Measured properties

Measurements on Si (interstitial, deeper electron trap E2, for V) yield a defect level below the conduction band of 0.43 eV.